Laboratory data

In the laboratory, SiO2 (ceramic, density 2.63 g/cm3) shows a Poisson's ratio of 0.08. In the laboratory, Al2O3 (ceramic, 99% Al2O3, density 3.8 g/cm3) shows a Poisson's ratio of 0.25. In the laboratory, PbMoO4 (Hill average from single-crystal elastic constants, 298 K) shows a Poisson's ratio of 0.342. In the laboratory, K (isotropic-solid value) shows a Poisson's ratio of 0.312. In the laboratory, Ni (fcc, transverse strain along cube axis; derived from single-crystal elastic constants, along [100]) shows a Poisson's ratio of 0.38. In the laboratory, Al0.1CoCrFeNi (polycrystal, fcc, cold-rolled 50%, textured, along rolling direction) shows a Poisson's ratio of 0.35. In the laboratory, Al (fcc, commercial purity) shows a Poisson's ratio of 0.34. According to lab measurements, PbTe (polycrystal, cubic, 293 K) has a Poisson's ratio of 0.27. In the laboratory, Ag (pure, annealed) shows a Poisson's ratio of 0.37. In the laboratory, C (diamond, indenter probe) shows a Poisson's ratio of 0.07. In the laboratory, PuO2 (Fm-3m, polycrystal, fluorite, 298 K) shows a Poisson's ratio of 0.28. According to lab measurements, Al (Fm-3m, A1 (fcc)) has a Poisson's ratio of 0.339. According to lab measurements, W (773 K) has a Poisson's ratio of 0.28. According to lab measurements, Pd77.5Ag6Si16.5 (amorphous, 298 K) has a Poisson's ratio of 0.41. According to lab measurements, Cu (Fm-3m, A1 (fcc)) has a Poisson's ratio of 0.343. According to lab measurements, Tb (α, 298 K) has a Poisson's ratio of 0.261. According to lab measurements, EuF2 (Fm-3m, fluorite, Hill average, 300 K) has a Poisson's ratio of 0.294. In the laboratory, Ba8Cu5Si41 (clathrate, 298 K) shows a Poisson's ratio of 0.21. According to lab measurements, CdTe has a Poisson's ratio of 0.35. In the laboratory, Pb (Fm-3m, fcc) shows a Poisson's ratio of 0.4. In the laboratory, GaSb (polycrystal, 298 K) shows a Poisson's ratio of 0.25. In the laboratory, Al2O3 (isotropic solid, 298 K) shows a Poisson's ratio of 0.23. According to lab measurements, Fe (welded) has a Poisson's ratio of 0.28. According to lab measurements, Sc (P63/mmc, hcp, α, 298 K) has a Poisson's ratio of 0.279.